Experimental results

| compound | unit cell, experimental |
|---|---|
| NaB(OH)4 | a = 5.89 Å, b = 10.57 Å, c = 6.15 Å |
| K2Pb(SO4)2 (trigonal) | a = 5.5 Å |
| BaFe2As2 | c = 13.02 Å |
| Rb0.88Mn(Fe(CN)6)0.96(H2O)0.5 (F-43m, powder, cubic high-temperature phase, 300 K) | a = 10.55 Å |
| CeAuSn (P63/mmc, powder, CaIn2 type) | a = 4.73 Å, c = 7.71 Å |
| Ca5(AsO3OH)2(AsO4)2(H2O)9 (guerinite) | a = 17.63 Å, b = 6.73 Å, c = 23.47 Å |
| Mn3NbZnFeGe2O12 (Ia-3d, garnet) | a = 12.49 Å |
| As (black phosphorus type, orthorhombic) | a = 3.62 Å |
| BaSO4 (barite) | a = 8.88 Å, b = 5.46 Å, c = 7.15 Å |
| In2VO5 | a = 7.23 Å, b = 3.47 Å, c = 14.82 Å |
| Rb2Nb8O21 (tetragonal) | a = 26.55 Å, c = 3.85 Å |
| CdCO3 (R-3c, G0_2 (calcite type)) | a = 4.93 Å, c = 16.27 Å |
| La2O3 | a = 3.94 Å |
| Co2HfSn (Heusler) | a = 6.23 Å |
| Na2Y2TeB2O10 | a = 6.31 Å, b = 9.93 Å, c = 6.72 Å |
| CuBe2.35 (Fd-3m, Cu2Mg type (C15)) | a = 5.94 Å |
| MoC (Fm-3m, β, NaCl type) | a = 4.28 Å |
| Mn3Si2Te6 (P-31c) | a = 7.03 Å, c = 14.26 Å |
| Tb0.691Y0.309 (300 K) | a = 3.62 Å, c = 5.71 Å |
| Fe (γ) | a = 3.65 Å |
| EuCl2 (orthorhombic) | a = 4.48 Å, b = 7.48 Å, c = 8.96 Å |
| ZnAl2Te4 (defect chalcopyrite, structure assignment marked uncertain, 298 K) | a = 5.9 Å, c = 12.05 Å |
| W5Ge3 (I4/mcm, D8m W5Si3-type, high-pressure synthesised phase) | a = 9.81 Å, c = 4.92 Å |
| RbMnF4 (monoclinic, 298 K) | a = 7.82 Å |